Experimental results

- GaAs0.23Sb0.77 (polycrystal, photoconductivity, 210 K): band gap (experimental) 0.7 eV
- La3SnGa5O14 (P321, langasite family): band gap (experimental) 4.6 eV
- Na2Hg3Ge2Se8 (tetragonal): band gap (experimental) 2.0 eV
- CdS (film, approximate value, highly doped n-type layer): band gap (experimental) 2.5 eV
- BN (hexagonal, direct): band gap (experimental) 5.9 eV
- GaAs (at Γ point, optical experiments): band gap (experimental) 1.5 eV
- Ru2Si3 (orthorhombic, bulk sample, from intrinsic conduction, high-temperature resistivity): band gap (experimental) 0.7 eV
- Se (gray, helical chains): band gap (experimental) 1.8 eV
- Ho2O3: band gap (experimental) 5.4 eV
- KCl (Fm-3m): band gap (experimental) 8.7 eV
- ZrO2 (bulk): band gap (experimental) 5.2 eV
- GaP (indirect, donor level plus photoluminescence, 4.2 K): band gap (experimental) 2.4 eV
- SnSe2 (indirect, forbidden transitions, optical absorption): band gap (experimental) 1.0 eV
- WS2 (monolayer, 2H, direct, at K point): band gap (experimental) 2.4 eV
- PbTe (0 K): band gap (experimental) 0.2 eV
- Pb0.95Sn0.05Te (direct, 77 K): band gap (experimental) 0.2 eV
- RuS2 (Pa-3, pyrite, indirect, approximate, optical absorption): band gap (experimental) 1.3 eV
- B (amorphous, thermal gap, from intrinsic conduction above 600 K, intrinsic conductivity vs temperature): band gap (experimental) 1.4 eV
- GaN (0 K): band gap (experimental) 3.5 eV
- In0.45Ga0.55Sb: band gap (experimental) 0.3 eV
- AgAlSnSe4: band gap (experimental) 1.9 eV
- BiOBr (indirect): band gap (experimental) 2.8 eV
- P (film, black phosphorus): band gap (experimental) 0.3 eV
- Ga0.086In0.914As (direct, n = 1e17 to 4e17 cm-3, optical absorption and luminescence, 300 K): band gap (experimental) 0.4 eV